| composition | valence band width [eV], measured |
|---|---|
| NaCl (approximate) | 3 |
| ZrS3 (ZrSe3 type, upper p-like valence band only) | 6.1 |